Reported measurements

Q: What quadrupole splitting has been measured for Li2Sn5 (2d site, for Sn, 298 K)?
A: 0.78 mm/s.

Task: give the experimental result for Ce3Fe25.0Cr4.0 (Fe site group 4 of 5, for Fe, 4.2 K).
Answer: quadrupole splitting 0.05 mm/s

Q: What quadrupole splitting has been measured for CaFe3Si2O8(OH) (ilvaite, Fe3+, area fraction 0.38, for Fe, 298 K)?
A: 1.32 mm/s.

Task: give the experimental result for Li7Sn3 (two other 2e sites, for Sn, 298 K).
Answer: quadrupole splitting 0.86 mm/s

Q: What quadrupole splitting has been measured for GdMn6Al6 (I4/mmm, ThMn12 type, for Gd)?
A: 0.68 mm/s.

Q: What quadrupole splitting has been measured for Zn0.9Fe2.1O4 (powder, spinel, octahedral B site, non-magnetic doublet component, for Fe, 298 K)?
A: 0.44 mm/s.

Q: What quadrupole splitting has been measured for FeTe1.97 (powder, doublet I of two, for Fe, 298 K)?
A: 0.21 mm/s.

Task: give the experimental result for Fe0.958C0.042 (martensite, Fe next-nearest neighbour to octahedral C, for Fe, 298 K).
Answer: quadrupole splitting 0.02 mm/s

Task: give the experimental result for KAu(CN)2 (for Au).
Answer: quadrupole splitting 10.1 mm/s

Q: What quadrupole splitting has been measured for Fe5Zn21 (F-43m, gamma-1, site C, nominal composition, for Fe)?
A: 0.224 mm/s.

Task: give the experimental result for NiFeAlO4 (Fd-3m, spinel, for Fe, 534 K).
Answer: quadrupole splitting 0.53 mm/s

Q: What quadrupole splitting has been measured for Ti0.931Fe0.069 (β, 8 wt% Fe, homogenized, for Fe, 298 K)?
A: 0.2 mm/s.